Measured properties

| composition | Debye temperature [K], experimental |
|---|---|
| Yb (α, at 0 K, elastic) | 118 |
| W | 346 |
| B (from low-temperature data, not below 0.01 K) | 1480 |
| YBa2Cu3O7 (nominal O7-δ, calorimetric) | 383 |
| Ag (from specific heat at very low temperatures, calorimetric) | 210 |
| Nb2SnC (211 MAX phase, calorimetric) | 380 |
| Na0.62CoO2 (calorimetric) | 562 |
| Tl (calorimetric, 16.08 K) | 90 |
| Ni (calorimetric) | 467 |
| LaNi5 (polycrystal, calorimetric) | 351 |
| C (Fd-3m, diamond) | 2250 |
| Ba8Ni6Ge40 (calorimetric) | 307 |
| Ga (rhom, from measurements near half the Debye temperature) | 240 |
| Re (Debye fit near T/theta = 0.3, calorimetric) | 300 |
| NaCl (Debye fit to specific heat data, calorimetric) | 281 |
| Ba8Cd7.6Ge38.4 (calorimetric) | 230 |